Band gap
- TlSn₂I₅: 2.14 eV
- Tl₂CdGeSe₄: 1.71 eV
- CaTl₃: 0 eV
- TlS₂: 1.4 eV